Experimental results

Q: What defect level below the conduction band has been measured for TiO2 (P42/mnm, polycrystal, rutile, for Ti interstitial)?
A: 500 meV.

Task: give the experimental result for GaAs (shallow donor, 1S-2P energy plus calculated 2P binding, for Ge).
Answer: defect level below the conduction band 5.882 meV

Task: give the experimental result for GaP (donor, P site, for O).
Answer: defect level below the conduction band 895.5 meV

Q: What defect level below the conduction band has been measured for GaN (donor, N site, residual impurity, freestanding GaN substrate, for O)?
A: 33.2 meV.

Task: give the experimental result for Ga2O3 (C2/m, β, donor, donor density 1.43e17 cm-3, CZ bulk, for Si).
Answer: defect level below the conduction band 28.5 meV

Q: What defect level below the conduction band has been measured for Si (double donor, neutral state (0/+), ground state, for oxygen thermal donor TDD5)?
A: 60.1 meV.

Task: give the experimental result for SiC (F-43m, 3C, donor, for N, 4 K).
Answer: defect level below the conduction band 56.5 meV

Q: What defect level below the conduction band has been measured for GaP (donor, Ga site, for Li)?
A: 61 meV.

Task: give the experimental result for PbTe (deep donor, approximate, for V).
Answer: defect level below the conduction band 20 meV

Q: What defect level below the conduction band has been measured for Si (double donor, second donor level (+/++), optical ionization, for Te)?
A: 411 meV.

Q: What defect level below the conduction band has been measured for Si (donor, for As)?
A: 53.8 meV.

Q: What defect level below the conduction band has been measured for Si (donor, ground state 1s(A1), for Sb)?
A: 42.68 meV.

Task: give the experimental result for SiC (P63mc, 4H, donor, cubic site, for N, 298 K).
Answer: defect level below the conduction band 126 meV

Q: What defect level below the conduction band has been measured for Ga2O3 (film, 3.2e+15 carriers per cm³, β, donor, thermal activation energy, falls with doping, for Si)?
A: 44.7 meV.